Experimental results

In the laboratory, SnO (black SnO, for Sn) shows a quadrupole splitting of 1.45 mm/s.
According to lab measurements, Sb2O5 (powder, given as e2qQ, negative sign, for Sb, 78 K) has a quadrupole splitting of 4.3 mm/s.
In the laboratory, CaMg0.2Fe0.8Si2O6 (hedenbergite, Fe2+, natural clinopyroxene, for Fe, 82 K) shows a quadrupole splitting of 2.75 mm/s.
According to lab measurements, Fe(OH)3 (second of two doublets, for Fe, 300 K) has a quadrupole splitting of 0.85 mm/s.
In the laboratory, (Fe0.05Ni0.95)21Sn2B6 (Fm-3m, polycrystal, τ, site 1, as cast, nominal composition, for Fe) shows a quadrupole splitting of 0.14 mm/s.
In the laboratory, GdBa2Cu3O7 (for Gd, 4 K) shows a quadrupole splitting of 2.81 mm/s.
According to lab measurements, SnO (for Sn, 296 K) has a quadrupole splitting of 1.31 mm/s.
According to lab measurements, Fe0.875S (monoclinic pyrrhotite, magnetically split, 227 kG site, 28% of Fe, for Fe, 298 K) has a quadrupole splitting of 0.07 mm/s.